compound & method & Debye temperature [K] \\
\hline
Cr2O3 (R-3c, α-Al2O3 type (trigonal), from Hill average moduli, elastic, 293 K) & experiment & 755.7 \\
Ir ((111) face, effective bulk value, high-energy LEED limit, diffraction) & experiment & 315 \\
Mo (calorimetric) & experiment & 460 \\
Zr (mostly from low-temperature calorimetry) & experiment & 291 \\
In (tetragonal, calorimetric) & experiment & 110 \\
PbTe (elastic) & experiment & 160 \\
Yb0.1Co4Sb12 (skutterudite, nominal composition, measured void occupancy 7.6%, calorimetric) & experiment & 281 \\
MgAl2O4 (Fd-3m, spinel, natural, ordered, elastic, 298 K) & experiment & 862 \\
NbB2 & experiment & 701 \\
In (tetragonal, elastic, 0 K) & experiment & 111 \\
KF & experiment & 335 \\
Pt (Fm-3m, fcc, 298 K) & experiment & 225 \\
Al62.5Cu24.5Fe13 (icosahedral quasicrystal, Mackay-type, calorimetric) & experiment & 560 \\
Ga (orthorhombic (α), 298 K) & experiment & 240 \\
Tc (P63/mmc, hcp) & experiment & 455 \\
ScB2 (P6/mmm, AlB2 type) & experiment & 1020 \\
Ti0.5Pd0.31Fe0.19 (martensitic transformation suppressed, calorimetric) & experiment & 221 \\
Zn (moderate-temperature value) & experiment & 234 \\
W (low-temperature limit, calorimetric) & experiment & 405 \\
Si (defined with number density of atoms) & experiment & 645 \\
RbCl (Fm-3m, NaCl structure, from room-temperature elastic constants, elastic, 298 K) & experiment & 169 \\
Mn (cubic, low-temperature limit, calorimetric) & experiment & 390 \\
LiTaO3 (R3c, tantalum-rich crystal, diffraction) & experiment & 452 \\
Mg (limit T to 0 K, calorimetric) & experiment & 403 \\
VN (Fm-3m, NaCl type, diffraction, 298 K) & experiment & 527 \\
Re (from heat capacity at T near half the Debye temperature, calorimetric) & experiment & 300 \\
Y2.9Ce0.1Fe5O12 (Ia-3d, garnet, Mössbauer Debye temperature of tetrahedral 24d Fe site only, for Fe) & experiment & 464 \\
Pt (polycrystal, from room-temperature elastic constants, elastic, 298 K) & experiment & 226 \\
Cs (Debye fit near T/theta = 0.3, calorimetric) & experiment & 45 \\
PbTe & experiment & 161 \\
Ni (bulk value) & experiment & 390 \\
Y3Fe5O12 (Ia-3d, garnet, cubic, Hill average of single-crystal constants, elastic, 293 K) & experiment & 567 \\